LaCrO3 (perovskite, congruent) | measured | melting point 2430 °C
ThS2 (loses sulfur above 1900 C) | measured | melting point 1900 °C
Al6Si2O13 (mullite, incongruent, approximate) | measured | melting point 1810 °C
ZrO2 (cubic, cubic zirconia, grown with Y2O3 stabiliser) | measured | melting point 2750 °C
La2O3 (P-3m1, hexagonal, lanthania type) | measured | melting point 2320 °C
ZrC (cubic) | measured | melting point 3570 °C
Al6Si2O13 (ceramic, mullite) | measured | melting point 1870 °C
Th7S12 (Th7S12 type) | measured | melting point 1770 °C
UAl4 (incongruent, peritectic to UAl3) | measured | melting point 730 °C
W2C | measured | melting point 2700 °C
Cu (polycrystal, commercial-purity wrought copper (Cu-ETP/Cu-FRHC)) | measured | melting point 1080 °C
ZrN (approximate) | measured | melting point 2980 °C
K2Mg2(SO4)3 | measured | melting point 943 °C
MgZn2 (congruent) | measured | melting point 575 °C
AgI | measured | melting point 555 °C
KNO2 (Cm, monoclinic) | measured | melting point 440 °C
RbLiMgP2O7 | measured | melting point 757 °C
Na5Y9F32 (cubic fluorite, congruent) | measured | melting point 975 °C
P4O10 (α) | measured | melting point 569 °C
Ni3S2 | measured | melting point 787 °C
Al4C3 (hexagonal) | measured | melting point 2100 °C
VO (cubic) | measured | melting point 1790 °C
BaH2 (PbCl2 type, approximate) | measured | melting point 1200 °C
SiF2(NCO)2 | measured | melting point -75 °C
NOBr3 (solid) | measured | melting point -40 °C
InP (congruent, under 2.75 MPa vapour pressure) | measured | melting point 1060 °C
Fe2O3 | measured | melting point 1580 °C
AlBr3 (rhombic) | measured | melting point 98 °C
S2O5Cl2 | measured | melting point -37 °C
CrO2F2 | measured | melting point 32 °C
SnSe (orthorhombic) | measured | melting point 857 °C
FeAl (solidus) | measured | melting point 1250 °C